Laboratory data

Task: give the experimental result for Nb (polycrystal, bcc, 99.97 wt%, recrystallized).
Answer: melting point 2467 °C

Task: give the experimental result for FeCl3.
Answer: melting point 307.6 °C

Q: What melting point has been measured for HfBr4?
A: 424.5 °C.

Q: What melting point has been measured for NaNO3 (R-3c)?
A: 312 °C.

Q: What melting point has been measured for Li2CO3?
A: 717 °C.

Q: What melting point has been measured for HfC (approximate)?
A: 3900 °C.

Q: What melting point has been measured for U (Im-3m, bcc)?
A: 1135 °C.

Q: What melting point has been measured for Al?
A: 654 °C.

Task: give the experimental result for VN.
Answer: melting point 2117 °C

Task: give the experimental result for FeSe (congruent).
Answer: melting point 1070 °C

Task: give the experimental result for PdTe (P63/mmc, kotulskite).
Answer: melting point 720 °C

Q: What melting point has been measured for Hg (solid)?
A: -38 °C.

Task: give the experimental result for Na3PO4.
Answer: melting point 1510 °C

Q: What melting point has been measured for TiO2 (in air)?
A: 1845 °C.

Q: What melting point has been measured for AuPb2 (incongruent)?
A: 254 °C.

Task: give the experimental result for Yb3Ga2Te5 (incongruent).
Answer: melting point 815 °C